{"formula": "NiWO4 (component 33, 5-500 kHz, along c, 298 K)", "source": "experimental", "static permittivity": 19.7}
{"formula": "PbTiO3 (film, c-axis-oriented epitaxial film 1-2 um thick, sputtered on SrTiO3(100), along c)", "source": "experimental", "static permittivity": 110}
{"formula": "Ba0.9Sr0.1TiO3 (ceramic, tetragonal, at 1 kHz, grain size 0.44 um, loss tangent 0.66, 298 K)", "source": "experimental", "static permittivity": 1387}
{"formula": "PbSO4 (at 10 kHz, 293 K)", "source": "experimental", "static permittivity": 14.3}